Zr5Re24
Band gap: 0 eV

ZrZn2
Band gap: 0 eV

Zr3Ir
Band gap: 0 eV

ZrRhSi
Band gap: 0 eV

ZrS2
Band gap: 1.68 eV

ZrCo2Zn20
Band gap: 0 eV